Reported measurements

CoO (293 K) by measurement -> linear thermal expansion coefficient 12.2 10⁻⁶/K
La2Ce2O7 (Fm-3m, fluorite-type, 573 to 1473 K) by measurement -> linear thermal expansion coefficient 12.3 10⁻⁶/K
Zn (hcp, 293 K) by measurement -> linear thermal expansion coefficient 33 10⁻⁶/K
Nb2O5 (from lattice parameter fit, monoclinic cell, along a, 298 to 1073 K) by measurement -> linear thermal expansion coefficient 5.6328 10⁻⁶/K
SiO2 (amorphous, quartz glass, glass fibre, purity at least 99.9%, 293 K) by measurement -> linear thermal expansion coefficient 0.54 10⁻⁶/K
Ni75Al19Nb6 (293 to 1273 K) by measurement -> linear thermal expansion coefficient 14.6 10⁻⁶/K
AlN (ceramic, commercial substrate, likely contains sintering aids, 298 to 673 K) by measurement -> linear thermal expansion coefficient 4.5 10⁻⁶/K
Ce0.9Fe3.5Co0.5Sb12 (Im-3, skutterudite, 303 to 773 K) by measurement -> linear thermal expansion coefficient 13.3 10⁻⁶/K
SrB2Si2O8 (powder, pekovite, along c, 1173 K) by measurement -> linear thermal expansion coefficient 5.4 10⁻⁶/K
Si (silicon chip) by measurement -> linear thermal expansion coefficient 2.5 10⁻⁶/K
LiAlSiO4 (eucryptite, in the basal plane) by measurement -> linear thermal expansion coefficient 8.2 10⁻⁶/K
RbI (300 K) by measurement -> linear thermal expansion coefficient 42 10⁻⁶/K